According to lab measurements, KH2PO4 (at 1000 nm, tetragonal, along c, 298 K) has a refractive index of 1.4606.
In the laboratory, BaCu(Si2O5)2 (at 589 nm, least principal value) shows a refractive index of 1.593.